Experimental results

Co (hexagonal, 298 K) by measurement -> elastic constant C12 159 GPa
Al (isothermal, 293 K) by measurement -> elastic constant C12 62 GPa
Nb (663 K) by measurement -> elastic constant C12 123 GPa
Si by measurement -> elastic constant C12 64 GPa
Nb by measurement -> elastic constant C12 135 GPa
LiF by measurement -> elastic constant C12 42 GPa
Pd (cubic) by measurement -> elastic constant C12 176 GPa
ZnSe (F-43m, zincblende) by measurement -> elastic constant C12 54 GPa
Fe0.95O (wüstite) by measurement -> elastic constant C12 122 GPa
MgGa2O4 (Fd-3m, spinel, 295 K) by measurement -> elastic constant C12 148 GPa
Al (low-temperature measurement) by measurement -> elastic constant C12 62 GPa
Au by measurement -> elastic constant C12 164 GPa
Al (298 K) by measurement -> elastic constant C12 59 GPa
CdS (hexagonal, 293 K) by measurement -> elastic constant C12 45 GPa
C (Fd-3m, diamond, natural isotopic composition (13C fraction 0.01105)) by measurement -> elastic constant C12 127 GPa
Ni (298 K) by measurement -> elastic constant C12 160 GPa
C (graphite, 293 K) by measurement -> elastic constant C12 180 GPa
Al2BeO4 (chrysoberyl, 298 K) by measurement -> elastic constant C12 125 GPa
Cs (Im-3m, bcc, C' extrapolated to 4.2 K from 63-78 K data, 4.2 K) by measurement -> elastic constant C12 2.2 GPa
Ag3AsS3 (proustite, 293 K) by measurement -> elastic constant C12 32 GPa
Tb (P63/mmc, α, close-packed hexagonal, 300 K) by measurement -> elastic constant C12 25 GPa
GaAs (cubic, 298 K) by measurement -> elastic constant C12 54 GPa
C (diamond, 298 K) by measurement -> elastic constant C12 124 GPa
Y3Fe5O12 (garnet, 300 K) by measurement -> elastic constant C12 108 GPa